{"formula": "B4C (100 g load, molded, random orientation)", "source": "experimental", "Knoop hardness [kgf/mm²]": 2760}
{"formula": "SiC (CVD, 950 g load, 1670 K)", "source": "experimental", "Knoop hardness [kgf/mm²]": 410}
{"formula": "Al (Fm-3m, (110) face, fcc, along [1-11])", "source": "experimental", "Knoop hardness [kgf/mm²]": 17}
{"formula": "C (Fd-3m, diamond, approximate)", "source": "experimental", "Knoop hardness [kgf/mm²]": 8000}
{"formula": "Ca5(PO4)3(OH) (ceramic, hydroxyapatite, sintered, 98% dense)", "source": "experimental", "Knoop hardness [kgf/mm²]": 450}
{"formula": "CeB6 (cubic)", "source": "experimental", "Knoop hardness [kgf/mm²]": 3100}
{"formula": "C (diamond, synthetic diamond)", "source": "experimental", "Knoop hardness [kgf/mm²]": 7000}
{"formula": "KBr (Fm-3m)", "source": "experimental", "Knoop hardness [kgf/mm²]": 6}
{"formula": "ZnS (polycrystal, CVD, standard grade, 100 g load)", "source": "experimental", "Knoop hardness [kgf/mm²]": 230}
{"formula": "ZnS (300 K)", "source": "experimental", "Knoop hardness [kgf/mm²]": 178}
{"formula": "W (Im-3m, (001) face, bcc, along [100])", "source": "experimental", "Knoop hardness [kgf/mm²]": 445}
{"formula": "AgCl (Fm-3m, (100) face, NaCl type, along [100])", "source": "experimental", "Knoop hardness [kgf/mm²]": 6.3}
{"formula": "Ge", "source": "experimental", "Knoop hardness [kgf/mm²]": 550}
{"formula": "FeS2 (Pa-3, pyrite, 100 g load)", "source": "experimental", "Knoop hardness [kgf/mm²]": 792}
{"formula": "Ca5(PO4)3F (P63/m, apatite)", "source": "experimental", "Knoop hardness [kgf/mm²]": 540}
{"formula": "Au7In3", "source": "experimental", "Knoop hardness [kgf/mm²]": 162}